Measured properties

| composition | Néel temperature [K], measured |
|---|---|
| Mn4Ta2O9 (hexagonal, Mn4Nb2O9 type) | 103 |
| CoF2 (P42/mnm, rutile) | 37.7 |
| FeF2 (approximate) | 80 |
| TbCo1.92B2 | 13 |
| ErNiC2 (Amm2, CeNiC2 type) | 8 |
| Cd2Os2O7 (Fd-3m, pyrochlore, with metal-insulator transition) | 225 |
| Sm (upper of two transitions) | 106 |
| Fe2O3 (α, canted) | 958 |